Laboratory data

Mn5Si3 (298 K) | measured | formation enthalpy -242 kJ/mol
GeO2 (α, tetragonal) | measured | formation enthalpy -580 kJ/mol
K2CrO4 | measured | formation enthalpy -1414 kJ/mol
AuSb2 | measured | formation enthalpy -16.3 kJ/mol
AlF3 (298 K) | measured | formation enthalpy -1499 kJ/mol
Ca2Al2SiO7 (298 K) | measured | formation enthalpy -3989.4 kJ/mol
NdBr3 (298.15 K) | measured | formation enthalpy -873.2 kJ/mol
HgO (red, orthorhombic, 298.15 K) | measured | formation enthalpy -90.71 kJ/mol
H3PO4 (298 K) | measured | formation enthalpy -1284.4 kJ/mol
Mg2SiO4 (forsterite, 298 K) | measured | formation enthalpy -2178.5 kJ/mol
Zn(NO3)2 (298 K) | measured | formation enthalpy -482 kJ/mol
MnP (Pnma, B31, 298 K) | measured | formation enthalpy -113 kJ/mol
Mn3C (298 K) | measured | formation enthalpy -15.062 kJ/mol
AgSnSe2 (298 K) | measured | formation enthalpy -148 kJ/mol
AlPO4 (berlinite, 298.15 K) | measured | formation enthalpy -1733.4 kJ/mol
Co(NH3)5ICl2 | measured | formation enthalpy -930.1 kJ/mol